Experimental results

compound & method & monoclinic angle β [°] \\
\hline
K0.5Na0.5NbO3 (ceramic, monoclinic perovskite, monoclinic perovskite subcell) & experiment & 90.29 \\
Na2Mn2Fe(VO4)3 (alluaudite type) & experiment & 111.9 \\
La2LiGe6 (La2AlGe6 type, mS36) & experiment & 100.11 \\
NaAl2AlSi3O10(OH)2 (paragonite, 2M1 mica) & experiment & 95.17 \\
Na2Zr(PO4)(CO3)(OH)(H2O)2 (voggite) & experiment & 116.2 \\
CuVP2S6 & experiment & 107.25 \\
Mg(PO3)2 & experiment & 108.02 \\
K4Na5Al3B21O47H13 (298 K) & experiment & 93.646 \\
Na7.33Ag0.67Ge4Se10 (monoclinic) & experiment & 105.86 \\
SrCdP2O7 (form I, alpha-Ca2P2O7 type) & experiment & 90.01 \\
Pu (β, monoclinic, I2/m cell setting, 463 K) & experiment & 92.13 \\
NaZn2(OH)(MoO4)2(H2O) (297 K) & experiment & 115.8 \\
AgAlGe4S10 & experiment & 119.65 \\
Sr2MnMoO6 (monoclinic double perovskite) & experiment & 89.92 \\
Pb4(CO3)Cl6(H2O) (barstowite) & experiment & 91.48 \\
K0.25V2O5 (β-Na0.33V2O5 type) & experiment & 109.55 \\
(NO)Dy2(NO3)7(H2O)4 & experiment & 92.92 \\
Pb2(UO2)3(AsO4)2(OH)4(H2O)5 (hügelite) & experiment & 109 \\
KNO2 (VII, monoclinic, 173 K) & experiment & 112 \\
Cu10Bi12S23 (cuprobismutite) & experiment & 101.09 \\
ZnSO4(H2O)6 (bianchite) & experiment & 98.27 \\
Sr3Ga2P4 (monoclinic, 200 K) & experiment & 90.314 \\
Na4Ti2Si8O22(H2O)5 (penkvilksite-1M) & experiment & 112.7 \\
Na2Th2(SO4)5(H2O)4 & experiment & 95.322 \\
In(OH)SO4(H2O)2 & experiment & 107.5 \\
Zr(HPO4)2(H2O) (α-ZrP, monoclinic layered) & experiment & 111.5 \\
TeBr4 (monoclinic) & experiment & 116.5 \\
CrVF5 (monoclinic) & experiment & 125 \\
V2CsP5O16 & experiment & 111.16 \\
(NH4)(UO2)(SeO3)(HSeO3) (P21/n setting) & experiment & 97.06 \\
KMn8O16 (cryptomelane) & experiment & 90.95 \\
Na3Mg4AlSi8O22(OH)2 (eckermannite, 298 K) & experiment & 103.2 \\